In the laboratory, Ir (soft (annealed), 293 K) shows a resistivity of 4.6 μΩ cm.

According to lab measurements, Tl (90 K) has a resistivity of 4.1 μΩ cm.

According to lab measurements, LaGe2 (298 K) has a resistivity of 87 μΩ cm.

According to lab measurements, NiTi (55-Nitinol, near-equiatomic, 298 K) has a resistivity of 80 μΩ cm.

According to lab measurements, Ag0.889Mn0.111 (293 K) has a resistivity of 14 μΩ cm.

In the laboratory, Mn0.05Ti0.95O (Fm-3m, ceramic, NaCl type, conductivity, metallic, 100 K) shows a resistivity of 629 μΩ cm.

In the laboratory, Pt (electrical conductivity, 298 K) shows a resistivity of 11 μΩ cm.

According to lab measurements, Nb (ideal resistivity, 295 K) has a resistivity of 14 μΩ cm.

In the laboratory, U (P42/mnm, beta, 1000 K) shows a resistivity of 56 μΩ cm.

In the laboratory, Nd (polycrystal, 573.2 K) shows a resistivity of 93 μΩ cm.

According to lab measurements, SrVO3 (film, perovskite, epitaxial film on LaAlO3, pulsed laser deposited at 700 C, mixed V4+/V5+ likely, 300 K) has a resistivity of 19 μΩ cm.

According to lab measurements, Rb (conductivity, solid, 273 K) has a resistivity of 12 μΩ cm.